Values from experiment

When GaN (film, n-type, bulk film grown by plasma-assisted MBE, record value, 298 K) is measured, the electron mobility is 1190 cm²/(V s).
Researchers measured Cd2PbO4 (amorphous) and found that its electron mobility is 10 cm²/(V s).
Researchers measured SnO2 (film, 7.1e+20 carriers per cm³, Sb-doped (ATO), as-deposited) and found that its electron mobility is 8.8 cm²/(V s).
When GaAs (cubic, 300 K) is measured, the electron mobility is 8500 cm²/(V s).
When GaAs (film, 6.3e+14 carriers per cm³, Sn-doped, MBE layer on (100) GaAs, 77 K) is measured, the electron mobility is 89000 cm²/(V s).
When InP (6.4e+17 carriers per cm³, n-type, Sn-doped, 300 K) is measured, the electron mobility is 2390 cm²/(V s).
When ZnO (film, 1.1e+17 carriers per cm³, n-type, c-axis-oriented epitaxial film on sapphire, in the basal plane, Hall, 80 K) is measured, the electron mobility is 11 cm²/(V s).
Researchers measured GaN (P63mc, film, 1e+16 carriers per cm³, wurtzite, n-type, undoped, grown on buffer layer, Hall, 298 K) and found that its electron mobility is 600 cm²/(V s).
Researchers measured C (Fd-3m, film, diamond, n-type, P-doped 4e17 cm-3, CVD film, 298 K) and found that its electron mobility is 240 cm²/(V s).
Researchers measured CdTe (intrinsic, 298 K) and found that its electron mobility is 1000 cm²/(V s).
When InSb is measured, the electron mobility is 65000 cm²/(V s).
When ZnSe (film, 2.9e+15 carriers per cm³, n-type, MOCVD-grown, 77 K) is measured, the electron mobility is 832 cm²/(V s).
Researchers measured Te (trigonal, 300 K) and found that its electron mobility is 1700 cm²/(V s).
When KTaO3 (Pm-3m, perovskite, oxygen-deficient semiconducting sample, Hall, 298 K) is measured, the electron mobility is 30 cm²/(V s).
Researchers measured TiO2 (P42/mnm, rutile, Hall, 298 K) and found that its electron mobility is 0.1 cm²/(V s).
When Ga2O3 (7e+17 carriers per cm³, β, along [100]) is measured, the electron mobility is 83 cm²/(V s).
When InAs (purest material available, drift, 300 K) is measured, the electron mobility is 33000 cm²/(V s).
When AlP (F-43m, zinc blende, intrinsic or lightly doped, 300 K) is measured, the electron mobility is 80 cm²/(V s).
Researchers measured Ga0.47In0.53As (film, 2.8e+15 carriers per cm³, vapour-phase epitaxy, 300 K) and found that its electron mobility is 9900 cm²/(V s).
Researchers measured CdS (1.5e+19 carriers per cm³, n-type, Ga-doped, Hall, 298 K) and found that its electron mobility is 234 cm²/(V s).
When SiC (4H, bulk mobility, upper value) is measured, the electron mobility is 1000 cm²/(V s).
When PbTe (maximum value, Hall, 77 K) is measured, the electron mobility is 31600 cm²/(V s).
Researchers measured ZnO (approximate) and found that its electron mobility is 120 cm²/(V s).
When ZnO (film, 1.5e+18 carriers per cm³, undoped, spray-deposited, annealed in H2 at 340 C) is measured, the electron mobility is 28 cm²/(V s).
Researchers measured GaSe (298 K) and found that its electron mobility is 75 cm²/(V s).
Researchers measured GaAs (film, 5.9e+14 carriers per cm³, n-type epitaxial layer, carrier density at 300 K, Hall, 77 K) and found that its electron mobility is 92000 cm²/(V s).
Researchers measured Al0.24Ga0.76As (film, 1.4e+16 carriers per cm³, not intentionally doped, MOVPE with H2 carrier gas, Hall, 300 K) and found that its electron mobility is 2180 cm²/(V s).
When PbTe (298 K) is measured, the electron mobility is 900 cm²/(V s).
When CdO (cubic, 300 K) is measured, the electron mobility is 100 cm²/(V s).
Researchers measured CdS (300 K) and found that its electron mobility is 315 cm²/(V s).
When C (adamantine, Hall, 300 K) is measured, the electron mobility is 1800 cm²/(V s).
When Bi1.04Cu1.05Se0.99Cl0.01O (2.4e+18 carriers per cm³, n-type at this temperature, mixed conduction, Hall, 773 K) is measured, the electron mobility is 17 cm²/(V s).